| composition | elastic constant C11 [GPa], measured |
|---|---|
| Kr (Fm-3m, fcc, first sound, 114 K) | 2.7 |
| CaO (1200 K) | 178 |
| Ca | 27 |
| CaCO3 (aragonite, 298 K) | 160 |
| GaN (P63mc, wurtzite) | 390 |
| Mg (hexagonal, isothermal, 293 K) | 58 |
| V2O3 (trigonal, 293 K) | 216 |
| LiNbO3 (299 K) | 198 |
| Dy (hexagonal, 298 K) | 74 |
| Fe (cubic, 293 K) | 228 |
| RbH2AsO4 (tetragonal) | 51 |
| CaMg(CO3)2 (R-3, dolomite) | 205 |
| ZnS (F-43m, zinc blende) | 98 |
| W (cubic, 298 K) | 517 |
| Fe (100 K) | 241 |
| KI (Fm-3m, NaCl type) | 27 |
| Al2SiO5 (sillimanite, 298 K) | 287 |
| InSb (F-43m, zincblende) | 66 |
| Mg | 57 |
| CaO (298 K) | 222 |
| Co79Al10W11 (Pm-3m, L12, 5 K) | 271 |
| Pb | 48 |
| Ar (solid, 80 K) | 2.8 |
| Ti | 160 |